As measured, Ni6Fe2(OH)16CO3(H2O)4 (reevesite) is found to have a density of 2.8 g/cm³.

As measured, Ti2.455S4 (P63mc, X-ray density) is found to have a density of 3.5 g/cm³.

K2WO4 was studied experimentally, and its density equals 4.2 g/cm³.

KHCO3 (P21/c, kalicinite, calculated from X-ray cell) was studied experimentally, and its density equals 2.1 g/cm³.

Ca3AlSb3 (orthorhombic, calculated from X-ray cell) was studied experimentally, and its density equals 4.1 g/cm³.

K2NaZnB5O10 (C2/c, monoclinic, calculated from X-ray cell) was studied experimentally, and its density equals 2.7 g/cm³.

Bi2Se3 (R-3m, paraguanajuatite, X-ray density from synthetic cell) was studied experimentally, and its density equals 7.7 g/cm³.

NdOF was studied experimentally, and its density equals 6.7 g/cm³.

Ti (99.9% pure) was studied experimentally, and its density equals 4.5 g/cm³.

As measured, Mg2Sn (Fm-3m, antifluorite) is found to have a density of 3.6 g/cm³.

As measured, Au (initial density of shock-compression sample) is found to have a density of 19 g/cm³.

As measured, CuSmPbS3 (calculated from lattice parameters) is found to have a density of 6.4 g/cm³.